Experimental results

CdTe (approximate) was studied experimentally, and its band gap equals 1.45 eV.